Measured properties

As measured, Al0.1CoCrFeNi (polycrystal, fcc, cold-rolled 50%, textured, along transverse direction) is found to have a shear modulus of 67.93 GPa.
As measured, RbCdF3 is found to have a shear modulus of 25.7 GPa.